Experimental results

Si3N4 (ceramic, HV1 load, structural ceramic of density 3.44 g/cm3) by measurement -> Vickers hardness 1670 kgf/mm²
NaCl (Fm-3m, NaCl-type) by measurement -> Vickers hardness 22.3 kgf/mm²
Pt0.768Rh0.205Au0.027 (293 K) by measurement -> Vickers hardness 140 kgf/mm²
Mg (polycrystal, annealed) by measurement -> Vickers hardness 40 kgf/mm²
TiB2 (hexagonal, 50 g load) by measurement -> Vickers hardness 3300 kgf/mm²
Co (film, brush-plated electrodeposit) by measurement -> Vickers hardness 510 kgf/mm²
Mo0.9751Ir0.0249 (300 K) by measurement -> Vickers hardness 389 kgf/mm²
Fe2O3 (hematite, coarsely crystalline) by measurement -> Vickers hardness 1000 kgf/mm²
Fe0.9582Rh0.0418 (77 K) by measurement -> Vickers hardness 209 kgf/mm²
Pt0.899Ir0.101 (annealed; 10% Ir, taken as weight percent) by measurement -> Vickers hardness 120 kgf/mm²
Cr2N (HV 0.05 (50 gf load)) by measurement -> Vickers hardness 1580 kgf/mm²
FeO (673 K) by measurement -> Vickers hardness 248 kgf/mm²